{"formula": "BaSnO3 (Pm-3m, film, cubic perovskite, heteroepitaxial)", "source": "experimental", "smallest direct gap [eV]": 3.36}
{"formula": "AlSb (approximate value, 80 K)", "source": "experimental", "smallest direct gap [eV]": 2.3}
{"formula": "AlAs (cubic, at the Γ point, 4.2 K)", "source": "experimental", "smallest direct gap [eV]": 3.0}
{"formula": "SiC (cubic, 300 K)", "source": "experimental", "smallest direct gap [eV]": 6.0}
{"formula": "AlP (298 K)", "source": "experimental", "smallest direct gap [eV]": 3.6}
{"formula": "AlAs (at zone centre, 298 K)", "source": "experimental", "smallest direct gap [eV]": 3.0}
{"formula": "FeSi2 (Cmce, film, β, epitaxial film on Si, strained, optical absorption, 298 K)", "source": "experimental", "smallest direct gap [eV]": 0.87}
{"formula": "Si (Fd-3m, diamond structure, at Gamma point)", "source": "experimental", "smallest direct gap [eV]": 3.35}
{"formula": "FeSi2 (Cmce, film, β, epitaxial on Si(111), molecular beam epitaxy, Y point, photoreflectance, 77 K)", "source": "experimental", "smallest direct gap [eV]": 0.92}
{"formula": "BeSe (F-43m, zincblende, direct gap at zone centre)", "source": "experimental", "smallest direct gap [eV]": 5.5}
{"formula": "In2Se3 (β, E perpendicular to c, absorption, in the basal plane, 300 K)", "source": "experimental", "smallest direct gap [eV]": 1.16}
{"formula": "CdIn2S4 (absorption, 300 K)", "source": "experimental", "smallest direct gap [eV]": 2.62}